Reported measurements

compound & method & unit cell \\
\hline
TmBa2Cu3O6.10 (P4/mmm, tetragonal, 10 K) & experiment & a = 3.843 Å, c = 11.785 Å \\
CoAs3 (powder, skutterudite, 298 K) & experiment & a = 8.204 Å \\
S (monoclinic, S8 rings) & experiment & a = 11.04 Å, b = 10.98 Å, c = 10.92 Å \\
CaCrO4 (I41/amd, ZrSiO4 type) & experiment & a = 7.25 Å, c = 6.34 Å \\
LiCoO2 (layered rhombohedral) & experiment & a = 2.817 Å, c = 14.045 Å \\
MnBi (quenched orthorhombic superstructure, quenched from high-temperature phase) & experiment & a = 11.94 Å, b = 8.68 Å, c = 7.52 Å \\
Ce(Co0.334Rh0.666)2 & experiment & a = 7.432 Å \\
AmAlO3 (LaAlO3 type, hexagonal) & experiment & a = 5.336 Å, c = 12.91 Å \\
KAlSiO4 (kalsilite, hexagonal) & experiment & a = 5.16 Å, c = 8.703 Å \\
Cu3AsSe4 (F-43m, disordered zincblende, phase stable above 713 K) & experiment & a = 5.5 Å \\
CsCN (Pm-3m, B2) & experiment & a = 4.259 Å \\
Ba8Mn2Ge44 (Pm-3n, type-I clathrate, 298 K) & experiment & a = 10.689 Å \\
U3O8 (orthorhombic cell, preliminary) & experiment & c = 4.15 Å \\
HoMn0.5Fe0.5O3 (powder, orthorhombic perovskite) & experiment & a = 5.601 Å, b = 7.573 Å, c = 5.276 Å \\
Y3Al4FeO12 (Ia-3d, powder, garnet) & experiment & a = 12.08 Å \\
Mg2SiO4 (forsterite) & experiment & a = 10.19 Å, b = 5.978 Å \\